Experiments find that NH4H2PO4 (opposite sign convention) has a piezoelectric coefficient d36 of -46 pC/N.
Experiments find that CsH2AsO4 (tetragonal) has a piezoelectric coefficient d36 of 123 pC/N.
Experiment gives NH4H2PO4 a piezoelectric coefficient d36 of 49 pC/N.